Reported measurements

When NbSi2 (P6222, CrSi2 type) is measured, the unit cell is c = 6.56 Å.

Researchers measured Cs2AgFeCl6 (Fm-3m, cubic double perovskite) and found that its unit cell is a = 10.202 Å.

Researchers measured Pd2.2S (cubic) and found that its unit cell is a = 8.93 Å.

Researchers measured VSe2 and found that its unit cell is c = 6.05 Å.

When Mo15Se19 (R-3c, β) is measured, the unit cell is a = 9.494 Å, c = 58.786 Å.

When Ce (P63/mmc, double hcp (ABAC), form appearing below -23 C on cooling) is measured, the unit cell is a = 3.68 Å, c = 11.92 Å.

Researchers measured Cu3LuSe3 (trigonal, Cu2Gd2/3Se2 type) and found that its unit cell is a = 4.014 Å, c = 6.518 Å.

Researchers measured Ir3Si (U3Si type) and found that its unit cell is c = 7.954 Å.

Researchers measured K6LiFe24S26Cl (Pm-3m, powder) and found that its unit cell is a = 10.358 Å.

Researchers measured KLaF4 (β1) and found that its unit cell is a = 6.54 Å, c = 3.8 Å.

When LiB3O5 (293 K) is measured, the unit cell is a = 8.444 Å, b = 7.378 Å, c = 5.142 Å.

When BeAu (P213, FeSi type (B20)) is measured, the unit cell is a = 4.668 Å.